Researchers measured BaNi2Al1.46Fe14.14O27 (P63/mmc, ceramic, W-type hexagonal ferrite) and found that its saturation magnetisation is 0.207 T. When Fe3O4 (Fd-3m, magnetite, inverse spinel) is measured, the saturation magnetisation is 0.653 T. Researchers measured MnAg5Al (approximate composition and value) and found that its saturation magnetisation is 0.088 T. When Fe78Si13B9 (amorphous, melt-spun, as-quenched glass) is measured, the saturation magnetisation is 1.55 T. When Ni (0 K) is measured, the saturation magnetisation is 0.641 T. Researchers measured (MnO)0.176(MgO)0.38(Fe2O3)0.444 (ceramic, sintered sphere, extrapolated to infinite field, 77 K) and found that its saturation magnetisation is 0.351 T. When Gd3Fe5O12 (Ia-3d, garnet, 300 K) is measured, the saturation magnetisation is 0.0122 T. Researchers measured Er1.99Gd1.01Ga0.22Fe4.78O12 (Ia-3d, garnet) and found that its saturation magnetisation is 0.0148 T. Researchers measured Fe0.717Al0.283 (bcc, about 16 wt% Al, saturation induction, 298 K) and found that its saturation magnetisation is 0.78 T. Researchers measured Fe0.923Si0.077 (4 wt% Si, non-oriented) and found that its saturation magnetisation is 1.97 T. When Fe4.2Co69Ta1.8B17Si8 (amorphous) is measured, the saturation magnetisation is 0.75 T. Researchers measured BaGa0.6Fe11.4O19 (ceramic, M-type hexaferrite, sintered at 920 C with 3 wt% Bi2O3, about 4-7% porosity, fields to 15 kOe, 298 K) and found that its saturation magnetisation is 0.27997 T.